Values from experiment

- Bi2Se3 (approximate value): band gap (experimental) 0.3 eV
- MgO: band gap (experimental) 7.7 eV
- SnS2 (indirect, XPS and IPES, 300 K): band gap (experimental) 2.3 eV
- CdS (0 K): band gap (experimental) 2.6 eV
- SiO2 (amorphous): band gap (experimental) 8.8 eV
- ZnTe (approximate value): band gap (experimental) 2.2 eV
- Cu2ZnSnSe4 (kesterite, direct): band gap (experimental) 1.0 eV
- CaCu3Ti4O12 (photocatalyst sample): band gap (experimental) 2.0 eV
- Hg3In2Te6 (defect zincblende, direct, 300 K): band gap (experimental) 0.7 eV
- SiO2 (P3121, hexagonal, direct): band gap (experimental) 8.9 eV
- TaON: band gap (experimental) 2.4 eV
- InAs (near room temperature): band gap (experimental) 0.3 eV
- BeSe: band gap (experimental) 4.2 eV
- SnWO4 (β, approximate): band gap (experimental) 2.7 eV
- Li2ZnSnSe4 (monoclinic): band gap (experimental) 1.9 eV
- SiC: band gap (experimental) 3.3 eV